compound, source, bond length [Å]
"Ba2Zn(P3O9)2(H2O)10 (mean over all PO4 tetrahedra, for P-O)", experimental, 1.55
"Ti (hcp, for Ti-Ti, 298 K)", experimental, 3
"FeSb2S4 (berthierite, shortest bond, second Sb site, for Sb-S)", experimental, 2.43
Yb2O3 (for Yb-O), experimental, 2.21
"Sc (P63/mmc, hcp, six shorter contacts of distorted hcp, for Sc-Sc, 298 K)", experimental, 3.25
"K2Mg5Si12O30 (mean Si-O distance in the silicate tetrahedra, for Si-O)", experimental, 1.613
"VOOH (Pnma, montroseite, shortest V-O distance in distorted octahedron, for V-O)", experimental, 1.94
"BN (hexagonal layered (graphite-like), for B-N, in the basal plane)", experimental, 1.45